Experimental results

| formula | unit cell, lab-measured |
|---|---|
| GdRh2 (Fd-3m, C15 Cu2Mg type) | a = 7.514 Å |
| Cs2NaAl3F12 (R-3m, powder, rhombohedral) | a = 7.026 Å, c = 18.244 Å |
| NdAu0.85Ga3.15 (I4/mmm, Al4Ba type) | a = 4.29 Å, c = 10.7 Å |
| Gd3InS6 (Sm3InS6 type) | a = 16.86 Å, b = 13.864 Å, c = 4.026 Å |